SiO2 (ceramic, density 2.63 g/cm3) by measurement -> bulk modulus 36 GPa
SiC (P63mc, ceramic, 6H, representative of fully dense polycrystal) by measurement -> bulk modulus 222 GPa
U (298 K) by measurement -> bulk modulus 111 GPa
NaF (Fm-3m) by measurement -> bulk modulus 48.5 GPa
Be (298 K) by measurement -> bulk modulus 109 GPa
ZrMo2 by measurement -> bulk modulus 200.4 GPa
Ir by measurement -> bulk modulus 362 GPa
BaSe (isothermal, 298 K) by measurement -> bulk modulus 39.6 GPa
Zr2InC (MAX phase) by measurement -> bulk modulus 127 GPa
SrO (adiabatic, 298 K) by measurement -> bulk modulus 87.3 GPa
InSe (R3m, powder, γ) by measurement -> bulk modulus 36 GPa
NaBr (powder, isothermal) by measurement -> bulk modulus 18.5 GPa
Kr (solid) by measurement -> bulk modulus 3.5 GPa
GeO2 (P42/mnm, rutile, K' fixed at 7) by measurement -> bulk modulus 258 GPa
NaF (cubic, from single-crystal elastic constants, 295 K) by measurement -> bulk modulus 48.6 GPa
SiO2 (amorphous, fused quartz) by measurement -> bulk modulus 36.5 GPa
K (298 K) by measurement -> bulk modulus 3.09 GPa
SrSe (Fm-3m, rock-salt) by measurement -> bulk modulus 43 GPa
AgInSe2 (I-42d, chalcopyrite) by measurement -> bulk modulus 42 GPa
Al (Fm-3m, fcc) by measurement -> bulk modulus 72.16 GPa
NaBr (Fm-3m, NaCl structure, Murnaghan fit to 45 kbar) by measurement -> bulk modulus 20.31 GPa
TmSe0.32Te0.68 (adiabatic, initial value at zero pressure) by measurement -> bulk modulus 35 GPa
SmH3 (fcc metal sublattice, high-pressure phase, extrapolated to zero pressure, pressure derivative fixed at 4) by measurement -> bulk modulus 80 GPa
(NH4)H2PO4 (tetragonal, Reuss value from single-crystal elastic constants, 293 K) by measurement -> bulk modulus 26.5 GPa
RbI (240 K) by measurement -> bulk modulus 11.4 GPa
MnO (AF rB1 (rhombohedrally distorted B1)) by measurement -> bulk modulus 162 GPa
BeSe (F-43m, zincblende) by measurement -> bulk modulus 92.2 GPa
KCl0.205Br0.795 (adiabatic, 373 K) by measurement -> bulk modulus 15.42 GPa
YBa2Cu3O6.6 (powder) by measurement -> bulk modulus 112 GPa
Cu by measurement -> bulk modulus 137.3 GPa
RbBr (Fm-3m, rocksalt, 293 K) by measurement -> bulk modulus 13 GPa
Ho2O3 (Ia-3, cubic C-type, Birch-Murnaghan fit with pressure derivative 4) by measurement -> bulk modulus 178 GPa